Experiment gives GaCl3 (298 K) a formation enthalpy of -125.4 kcal/mol.
Experiments find that LaCl3 (298 K) has a formation enthalpy of -254.9 kcal/mol.
Experiments find that AgF2 (298 K) has a formation enthalpy of -87.3 kcal/mol.
Experiment gives Mn5Si3 (D88, 298 K) a formation enthalpy of -48 kcal/mol.